{"formula": "Mn3Nb6O11 (P-3m1)", "source": "experimental", "unit cell": "a = 6.08 Å, c = 7.627 Å"}
{"formula": "CuYbPbSe3 (orthorhombic)", "source": "experimental", "unit cell": "b = 4.035 Å"}
{"formula": "NiSO4(H2O)6 (retgersite)", "source": "experimental", "unit cell": "a = 6.79 Å, c = 18.286 Å"}
{"formula": "CaHPO4(H2O)2 (monoclinic)", "source": "experimental", "unit cell": "a = 10.47 Å, b = 15.15 Å"}
{"formula": "(Eu0.67Ce0.33)2(Ba0.67Eu0.33)2Cu3O8.54 (powder, tetragonal; oxygen content approximate, from refined site occupancies)", "source": "experimental", "unit cell": "a = 3.85 Å, c = 28.46 Å"}
{"formula": "Mg(BH4)2 (Ia-3d, γ)", "source": "experimental", "unit cell": "a = 15.823 Å"}
{"formula": "Na4ZrSi6O16(H2O)2 (terskite)", "source": "experimental", "unit cell": "a = 14.12 Å, b = 14.69 Å, c = 7.51 Å"}
{"formula": "MoC (P63/mmc, γ', TiP type, probably stabilised by oxygen or other impurities)", "source": "experimental", "unit cell": "a = 2.932 Å, c = 10.97 Å"}
{"formula": "KPd4Si4 (I4/mcm, tetragonal)", "source": "experimental", "unit cell": "a = 8.374 Å, c = 4.577 Å"}
{"formula": "Ag2MnGeTe4 (cubic)", "source": "experimental", "unit cell": "a = 5.882 Å"}
{"formula": "PrSn3 (293 K)", "source": "experimental", "unit cell": "a = 4.716 Å"}
{"formula": "NH4Cl (Fm-3m, β, rock salt, near transition point, 184.3 C)", "source": "experimental", "unit cell": "a = 6.53 Å"}
{"formula": "Bi2O3 (α)", "source": "experimental", "unit cell": "a = 5.85 Å, b = 8.17 Å, c = 7.512 Å"}
{"formula": "KEuGeS4 (monoclinic, 167 K)", "source": "experimental", "unit cell": "a = 6.51 Å, b = 6.649 Å, c = 8.603 Å"}
{"formula": "Co(OH)1.5Cl0.5 (P-3m1, CdI2 type (C6))", "source": "experimental", "unit cell": "a = 3.23 Å, c = 5.51 Å"}
{"formula": "Yb (Fm-3m, fcc, 298 K)", "source": "experimental", "unit cell": "a = 5.479 Å"}
{"formula": "DyCoO3 (GdFeO3 type, Pbnm setting)", "source": "experimental", "unit cell": "a = 5.165 Å, b = 5.414 Å"}
{"formula": "MgI2(H2O)8 (orthorhombic)", "source": "experimental", "unit cell": "a = 9.948 Å, b = 15.652 Å, c = 8.585 Å"}
{"formula": "BaSc0.3Fe11.7O19 (film, magnetoplumbite, grown at 100 mTorr O2)", "source": "experimental", "unit cell": "c = 23.288 Å"}
{"formula": "Nd3Ni13B2 (P6/mmm, hexagonal)", "source": "experimental", "unit cell": "a = 5.005 Å, c = 10.904 Å"}
{"formula": "GaN (P63mc, film, wurtzite, anisotropically strained a-plane film, in-plane c, grown at 1105 C)", "source": "experimental", "unit cell": "c = 5.176 Å"}
{"formula": "Cs3Ru2Cl9 (P63/mmc)", "source": "experimental", "unit cell": "a = 7.221 Å, c = 17.556 Å"}
{"formula": "SiH3I", "source": "experimental", "unit cell": "a = 4.564 Å, b = 8.388 Å, c = 10.509 Å"}
{"formula": "BaTe (Fm-3m, NaCl (B1) type)", "source": "experimental", "unit cell": "a = 6.999 Å"}